compound, source, Curie-Weiss temperature [K]
"YbMnO3 (P63cm, hexagonal, along c)", experimental, -175
"Fe4(Fe(CN)6)3 (insoluble Prussian blue, water content not determined, 200 to 300 K)", experimental, 14.7
"Fe0.96O (Curie-Weiss fit, 970-1500 K)", experimental, -60
"Sr0.9Ce0.1MnO3 (cubic perovskite, high-temperature fit, 0.3 T)", experimental, 68
"HoH2 (cubic, fcc Ho sublattice)", experimental, -5
Gd0.99S1.05, experimental, -97
NaCrSe2, experimental, 130
"La0.855Gd0.145Al2 (Fd-3m, cubic Laves phase)", experimental, 23
Gd (Curie-Weiss fit to high-temperature susceptibility), experimental, 310
CeRh2Sn2, experimental, -13.2
RbMnF4 (powder), experimental, -7
"TbCoO3 (powder, fit 350-675 K, 350 to 675 K)", experimental, -48